Experimental results

composition & method & bond length [Å] \\
\hline
NaH (for Na-H) & experiment & 2.445 \\
UAs (Fm-3m, NaCl type (B1), for U-As) & experiment & 2.888 \\
La1.85Sr0.15CuO4 (longer Cu-O bond, for Cu-O) & experiment & 2.4 \\
NaAlO2 (R-3m, α-NaFeO2 type, high-pressure form, synthesised at 110 kbar and 900 C, for Na-O) & experiment & 2.35 \\
CdSe (P63mc, wurtzite, three shorter bonds, for Cd-Se) & experiment & 2.628 \\
Hg2I2 (I4/mmm, for Hg-I) & experiment & 2.68 \\
N (cubic, measured below 0 C, for N-N) & experiment & 1.098 \\
KNaFeSi4O10 (P-1, phenaxite, shortest of several, for Si-O) & experiment & 1.55 \\
Nd0.32Lu0.68NiO3 (P21/c, powder, monoclinic perovskite, shortest Ni-O, Ni2-O2, for Ni-O, 295 K) & experiment & 1.921 \\
Mn(H2O)6ZnBr4 (Pbam, shortest Mn-O distance, for Mn-O) & experiment & 2.166 \\
InSe (R3m, γ, for In-In) & experiment & 2.79 \\
Co(NH3)6ZnCl4Cl (Pnma, to Cl(1) site, for Zn-Cl) & experiment & 2.358 \\
MnP4 (triclinic 6-layer (6L), average, P atoms with two P neighbours, for P-P) & experiment & 2.221 \\
BaMn2P2 (I4/mmm, ThCr2Si2 type, for Ba-P) & experiment & 3.41 \\
Na2Fe(SO4)2(OH)(H2O)3 (sideronatrite-2M, mean over FeO6 octahedron, for Fe-O) & experiment & 2.006 \\
Tm (α, hP2, for Tm-Tm, 298 K) & experiment & 3.447 \\
I2Cl6 (shortest distance, for I-Cl) & experiment & 2.38 \\
HgSb4S8 (livingstonite, shortest bond, fourth Sb site, for Sb-S) & experiment & 2.54 \\
Yb5Co4Ge10 (P4/mbm, Sc5Co4Si10 type, Yb2-Co sites, shortest Yb-Co, for Yb-Co, 296 K) & experiment & 2.9815 \\
DyMn2O5 (Pbam, shortest Mn-O, axial bonds of MnO6 octahedron, for Mn-O, 298 K) & experiment & 1.873 \\
Si (amorphous, film, hydrogenated a-Si:H, 25 at% H, glow discharge at 300 K, for Si-Si) & experiment & 2.375 \\
NdN (Fm-3m, NaCl type, for Nd-N) & experiment & 2.57 \\
CoF2 (P42/mnm, rutile, four bonds to shared edges, for Co-F) & experiment & 2.046 \\
SrCr2O7 (P42/nmc, Cr(2), terminal O, for Cr-O) & experiment & 1.58 \\